Experiments find that (Mn0.37Fe0.63)2O3 (Ia-3, cubic bixbyite, 296 K) has a unit cell of a = 9.41 Å.

Experiments find that Ca8(OH)8Al8Si4O24 (P-43n, bicchulite) has a unit cell of a = 8.83 Å.

Experiments find that ThO2 (fcc) has a unit cell of a = 5.59 Å.

Experiments find that LiF has a unit cell of a = 4.03 Å.

Experiments find that Ni2Mn1.372Fe0.02In0.608 (powder, 14M martensite, in mixture with 10M, derived from 2M cell, 298 K) has a unit cell of a = 4.38 Å, b = 5.65 Å, c = 30.3 Å.

Experiment gives Pu6Co (I4/mcm, U6Mn type) a unit cell of a = 10.47 Å, c = 5.34 Å.

Experiment gives Fe (Im-3m, high-temperature bcc, phase stable above 1394 C) a unit cell of a = 2.93 Å.

Experiments find that Ho2O2Se (P-3m1, hexagonal La2O3 type) has a unit cell of a = 3.81 Å, c = 6.77 Å.

Experiment gives MgCO3 (magnesite) a unit cell of a = 4.63 Å, c = 15.02 Å.

Experiment gives LaF3 (P-3c1, hexagonal) a unit cell of a = 7.19 Å, c = 7.37 Å.

Experiments find that NaCaAlF6(H2O) (thomsenolite) has a unit cell of a = 5.58 Å, b = 5.51 Å, c = 16.13 Å.

Experiments find that Mn2Nd8(SiO4)6O2 (P63/m, apatite) has a unit cell of a = 9.47 Å, c = 6.91 Å.

Experiments find that Ni13P3Sn8 (T4, triclinic Ni13P3Sn8 type) has a unit cell of c = 13.49 Å.

Experiments find that Zr (Im-3m, β, bcc, 1252 K) has a unit cell of a = 3.62 Å.

Experiments find that LaPO4 (CePO4 type (hexagonal)) has a unit cell of a = 7.1 Å, c = 6.48 Å.

Experiments find that Rb2ThO3 (hexagonal, Rb2PbO3 type) has a unit cell of a = 3.75 Å, c = 19.7 Å.